Values from experiment

Measurements on MgO (polycrystal, cubic, isotropic average from single-crystal data, 293 K) yield a bulk modulus of 154 GPa.
Measurements on CuCl (F-43m, sphalerite) yield a bulk modulus of 39.3 GPa.